[experimental] ErVO3 (orthorhombic perovskite, Pbnm, 298 K): unit cell = a = 5.26 Å, b = 5.59 Å, c = 7.56 Å
[experimental] CsI (Pm-3m, CsCl structure, 299 K): unit cell = a = 4.57 Å